- TeO3 (298 K): formation enthalpy (experimental) -348 kJ/mol